Laboratory data

- Sb: melting point (measured) 628 °C
- SbI3: melting point (measured) 170.5 °C
- Ba(ClO4)2: melting point (measured) 505 °C
- K2PrI5: melting point (measured) 475 °C
- Ag (ccp): melting point (measured) 960.8 °C
- YAlO3 (orthorhombic perovskite, Nd-doped laser crystal): melting point (measured) 1875 °C
- ZrCl2: melting point (measured) 722 °C
- MgO (face-centered cubic): melting point (measured) 2800 °C